Values from experiment

composition	bulk modulus (experimental) [GPa]
Pb (adiabatic)	42
UO2 (Fm-3m, fluorite, from stiffness constants)	212.7
MgTi2O5 (Cmcm, karrooite, pseudobrookite type, ordered cations, isothermal, K' fixed at 4)	165
Bi2Sr2CaCu2O8 (85 K superconducting phase, from ambient and 1 GPa data)	58.8
CsBr (Pm-3m, CsCl structure, isothermal, 300 K)	14.68
RbI (Fm-3m, rock-salt)	12.9
FeSiO3 (polycrystal, ferrosilite, adiabatic, polycrystalline average, 298 K)	101
Na (isothermal)	6.04
MgO (isothermal, K' fixed at 4.0)	153
NiO (bunsenite, adiabatic, 298 K)	205
Rb (300 K)	2.3
Ag0.9808Cd0.0192 (from (C11+2C12)/3)	101.4
Os (P63/mmc, powder, hcp, isothermal, third-order Birch-Murnaghan fit, quasi-hydrostatic, 298 K)	389
CaTiO3	179
Cu (fcc, 298 K)	137
Ge	75.4
Al2O3 (ceramic, nominal 99.9% Al2O3, typical value, 298 K)	228
Cd (P63/mmc, hcp)	49
MgF2 (P42/mnm, rutile, isothermal, Hill average from single-crystal constants, 298 K)	99.63
Pt (Vinet fit, 300 K)	277
ZrC0.964 (ceramic, hot-pressed, 3% porosity, adjusted to zero porosity, 298 K)	207
Tm2O3 (1269 K)	114
LiIn (Pm-3m, β-brass type, high-pressure phase, zero-pressure value from fit)	46
Al2O3 (adiabatic, 298 K)	250